Sm2(SO4)3(H2O)8 (to O(3), shortest of eight Sm-O, for Sm-O) | experimental | bond length 2.34 Å
NbOCl2 (metal-metal distance within pair, paired phase, for Nb-Nb) | experimental | bond length 3.14 Å
PbO (to the nearer group of four oxygens, for Pb-O) | experimental | bond length 2.3 Å
Mn2GeS4 (shortest of several Mn-S distances, for Mn-S) | experimental | bond length 2.47 Å
InFe1.75Si0.25O4 (R-3m, YbFe2O4 type, for In-O) | experimental | bond length 2.188 Å
Mn2Sb (P4/nmm, Cu2Sb type, Mn(I)-Mn(I) distance, for Mn-Mn) | experimental | bond length 2.88 Å
BaNH (rocksalt-based, deuterated, BaND, for Ba-N) | experimental | bond length 2.9307 Å
Cs8Mo30S32 (R-3, within Mo(4) triangle, for Mo-Mo) | experimental | bond length 2.657 Å
UO2 (CaF2 type, for U-O) | experimental | bond length 2.368 Å
Cu2S (P21/c, low chalcocite (monoclinic), average of triangularly coordinated Cu-S bonds, for Cu-S) | experimental | bond length 2.33 Å
BaMg2Si2 (I4/mmm, ThCr2Si2 type, for Si-Si) | experimental | bond length 2.48 Å
RbH (for Rb-H) | experimental | bond length 3.03 Å